Laboratory data

According to lab measurements, Al2O3 (film, γ, Al2O3 by pulsed laser deposition, with Ga2O3, Al2O3's edge is higher) has a size of the conduction band offset of 1.9 eV.

According to lab measurements, HfO2 (film, with InGaZnO4, HfO2's edge is higher) has a size of the conduction band offset of 2.39 eV.

In the laboratory, In0.52Al0.48As (low temperature, about 0 K, with InP, In0.52Al0.48As's edge is higher) shows a size of the conduction band offset of 0.252 eV.

In the laboratory, SiO2 (amorphous, film, thermal oxide on silicon, electron injection barrier, with Si, SiO2's edge is higher) shows a size of the conduction band offset of 3.1 eV.

According to lab measurements, ZnSe (average value, annealed crystalline ZnSe on GaAs(110), with GaAs) has a size of the conduction band offset of 0.2 eV.

According to lab measurements, Al2O3 (film, sputtered Al2O3, type II, with (Al0.14Ga0.86)2O3, Al2O3's edge is higher) has a size of the conduction band offset of 2.75 eV.

In the laboratory, La2O3 (film, with Si, La2O3's edge is higher) shows a size of the conduction band offset of 2.3 eV.

In the laboratory, GaAs (GaAs Γ minimum to AlAs X minimum, with AlAs, AlAs's edge is higher, 298 K) shows a size of the conduction band offset of 0.27 eV.

In the laboratory, Sb2Se3 (film, from valence band offset and separately derived band gaps, with TiO2, Sb2Se3's edge is higher) shows a size of the conduction band offset of 0.74 eV.

According to lab measurements, Si (approximate, Si/thermal gate oxide, with SiO2, SiO2's edge is higher) has a size of the conduction band offset of 3.1 eV.

In the laboratory, (Al0.65Ga0.35)2O3 (film, ALD Al2O3 on PLD film, type I, with Al2O3, Al2O3's edge is higher) shows a size of the conduction band offset of 0.67 eV.

In the laboratory, CuI (with (Al0.14Ga0.86)2O3) shows a size of the conduction band offset of 1.85 eV.

According to lab measurements, InAs (with AlSb) has a size of the conduction band offset of 1.35 eV.

According to lab measurements, Lu2O3 (film, oxide grown by ALD, with Ge, Lu2O3's edge is higher) has a size of the conduction band offset of 2.1 eV.

According to lab measurements, Si3N4 (amorphous, with Si) has a size of the conduction band offset of 2.2 eV.

In the laboratory, InP (approximate value, lattice-matched, with In0.52Al0.48As, In0.52Al0.48As's edge is higher) shows a size of the conduction band offset of 0.39 eV.

In the laboratory, Si (amorphous, film, hydrogenated n-type a-Si:H on p-type crystalline Si, with Si) shows a size of the conduction band offset of 0.15 eV.

According to lab measurements, HfO2 (film, from measured valence offset and optical gaps, with InGaZnO4, HfO2's edge is higher) has a size of the conduction band offset of 2.26 eV.

In the laboratory, In0.48Ga0.52As (n-P heterojunction, with GaSb0.44As0.56) shows a size of the conduction band offset of 0.47 eV.

According to lab measurements, SiO2 (amorphous, film, zero-field barrier, with Si, SiO2's edge is higher) has a size of the conduction band offset of 3.1 eV.

In the laboratory, Gd2O3 (film, with Si, Gd2O3's edge is higher) shows a size of the conduction band offset of 3.1 eV.

In the laboratory, AlAs (with GaAs, AlAs's edge is higher, 300 K) shows a size of the conduction band offset of 0.29 eV.

According to lab measurements, SrTiO3 (film, MBE film, with GaAs) has a size of the conduction band offset of 0.6 eV.

According to lab measurements, Ge (n-N heterojunction, with Si) has a size of the conduction band offset of 0.15 eV.